Experimental results

Experiments find that LiNbO3 has a piezoelectric coefficient e15 of 3.64 C/m².
Experiments find that Pb(Mg0.2333Nb0.4667Ti0.30)O3 ([001]-poled, multidomain, macroscopic 4mm, 298 K) has a piezoelectric coefficient e15 of 13.6 C/m².
Experiments find that CdS (P63mc, wurtzite) has a piezoelectric coefficient e15 of -0.183 C/m².
Experiments find that BaTiO3 (ceramic, poled ceramic) has a piezoelectric coefficient e15 of 11.4 C/m².
Experiment gives (Pb0.94Sr0.06)(Ti0.47Zr0.53)O3 (ceramic, poled ceramic) a piezoelectric coefficient e15 of 12.7 C/m².
Experiment gives ZnS (hexagonal (6mm)) a piezoelectric coefficient e15 of -0.0683 C/m².
Experiment gives CdSe (298 K) a piezoelectric coefficient e15 of -0.138 C/m².
Experiments find that BaTiO3 (ceramic, poled, sample II, 298 K) has a piezoelectric coefficient e15 of 11.4 C/m².
Experiments find that K0.8Na0.2NbO3 (orthorhombic, poled along [001]C, multidomain, 298 K) has a piezoelectric coefficient e15 of 7.4 C/m².
Experiments find that Pb(Zr0.54Ti0.46)O3 (ceramic, poled, 298 K) has a piezoelectric coefficient e15 of 9.8 C/m².
Experiments find that (Pb0.85Nd0.10)(Ti0.99Mn0.01)O3 (ceramic, poled, 298 K) has a piezoelectric coefficient e15 of 5.41 C/m².
Experiments find that LiNbO3 (trigonal) has a piezoelectric coefficient e15 of 3.7 C/m².
Experiment gives K0.475Na0.475Li0.05Nb0.92Ta0.05Sb0.03O3 (ceramic, poled, with 0.4 wt% CeO2 and 0.4 wt% MnO2 added) a piezoelectric coefficient e15 of 8.4 C/m².
Experiments find that LiNbO3 has a piezoelectric coefficient e15 of 3.8 C/m².
Experiments find that BaTiO3 has a piezoelectric coefficient e15 of 11.6 C/m².